Experimental results

By experiment, one obtains for Na2CO3(H2O)10 (incongruent (peritectic)) a melting point of 33 °C.
By experiment, one obtains for B2H6 (triple point) a melting point of -164.85 °C.